Laboratory data

In the laboratory, Hf (4d5/2, for Hf) shows a core-level binding energy of 214 eV.
According to lab measurements, Ni (2p3/2, for Ni) has a core-level binding energy of 852.2 eV.
According to lab measurements, Os (N2 (4p1/2), for Os) has a core-level binding energy of 547 eV.
In the laboratory, AlN (film, Al 2p, sputtered film on M2 steel, C 1s at 284.8 eV, for Al) shows a core-level binding energy of 73.9 eV.